composition, source, ionisation energy [eV]
"CsPbI2Br (film, approximate, given as HOMO level)", experimental, 5.58
InP ((110) face), experimental, 5.68
"Cu3BiS3 (cleaned surface, slight bismuth oxide remnant)", experimental, 5.18
"CuSbS2 (film, chalcostibite)", experimental, 4.98
CsI (photoemission threshold), experimental, 6.4
"GaAs ((111) face, 300 K)", experimental, 5.13
In2O3, experimental, 8.15
"C (monolayer, graphene)", experimental, 4.6
"CaF2 (printed as work function, counted from valence band top)", experimental, 11.96
"CdS (P63mc, film, (0001) face, wurtzite, textured film on WSe2, S-terminated polar face)", experimental, 7
Li3Sb (α), experimental, 3.9
ZnO (approximate), experimental, 8
GaSe, experimental, 5.4
"Si ((111) face, photoelectric threshold, minutes after vacuum cleavage, p-type)", experimental, 5.15